Values from experiment

CoSi2 (film, hot electrons about 0.7 eV above Fermi level, ballistic transport through Si/CoSi2/Si transistor base, 77 K) | measured | electron mean free path 35 nm
Co (spin-up (majority) electrons) | measured | electron mean free path 5.5 nm
Au (film, hot electrons at 1 eV, Au base between n-Si and n-Ge, 298 K) | measured | electron mean free path 22 nm
Au (film, ballistic, hot electrons about 0.85 eV above Fermi level, not Fermi-level electrons, 105 K) | measured | electron mean free path 38.7 nm
Cd (averaged over crystal direction, 273 K) | measured | electron mean free path 29.2 nm
Co (majority-spin (spin-up) electrons) | measured | electron mean free path 5.5 nm
Cu (polycrystal, coarse-grained) | measured | electron mean free path 44 nm
Na (film, 90 K) | measured | electron mean free path 82 nm
Ag (ohmic mean free path) | measured | electron mean free path 31 nm
Co (majority-spin (up) electrons) | measured | electron mean free path 5.5 nm
La (298 K) | measured | electron mean free path 4.1 nm